Measured properties

Experiments find that Ti0.05Ru0.95 (P63/mmc, hcp) has a unit cell of a = 2.709 Å. Experiment gives Co (hexagonal) a unit cell of a = 2.51 Å, c = 4.09 Å. Experiments find that KAlSi2O6 (I41/a, leucite, approximate) has a unit cell of a = 13 Å, c = 13.8 Å. Experiment gives KVBP2O8(OH) (triclinic) a unit cell of a = 5.165 Å, b = 8.059 Å, c = 8.357 Å. Experiments find that FeAlPO5 (monoclinic) has a unit cell of c = 5.493 Å. Experiments find that PuOs2 (P63/mmc, MgZn2 type) has a unit cell of a = 5.337 Å, c = 8.683 Å. Experiments find that PdS (PdS type, tP16) has a unit cell of a = 6.429 Å, c = 6.608 Å. Experiments find that TiAs2 (TiAs2 type) has a unit cell of a = 13.22 Å.